Experimental results

formula, source, formation enthalpy [kcal/mol]
"NaAlSiO4 (nepheline, 298 K)", measured, -490.9